- Lu2O3: electron affinity (measured) 2 eV
- CdSe (approximate value): electron affinity (measured) 4.95 eV
- GaN (P63mc, wurtzite, 300 K): electron affinity (measured) 3.5 eV
- SiO2 (amorphous): electron affinity (measured) 1.1 eV
- ZnSe (cubic): electron affinity (measured) 4.09 eV
- SiO2 (amorphous, film, approximate value): electron affinity (measured) 0.95 eV
- InP ((100) face, cleaned and annealed surface): electron affinity (measured) 4.3 eV
- Ge (diamond, 300 K): electron affinity (measured) 4 eV
- ZnO: electron affinity (measured) 4.2 eV
- Si (diamond, 300 K): electron affinity (measured) 4.05 eV
- C ((111) face, diamond, hydrogen-terminated surface): electron affinity (measured) -1.3 eV
- Ga2O3 (film, printed film about 4 nm thick): electron affinity (measured) 3.5 eV
- Na2KSb (cubic, p-type): electron affinity (measured) 1 eV
- Xe (solid): electron affinity (measured) 0.39 eV
- AgBr (p-type): electron affinity (measured) 3.5 eV
- Te: electron affinity (measured) 4.6 eV
- TlI (p-type): electron affinity (measured) 3 eV
- Si (undoped, 300 K): electron affinity (measured) 4.05 eV
- Cs2O (approximate): electron affinity (measured) 0.6 eV
- Si (rounded to two digits, 298 K): electron affinity (measured) 4 eV
- Al2O3: electron affinity (measured) 1.35 eV
- CdS (vacuum-cleaved surface): electron affinity (measured) 4.79 eV
- CdS (n-type): electron affinity (measured) 4.5 eV
- InP: electron affinity (measured) 4.37 eV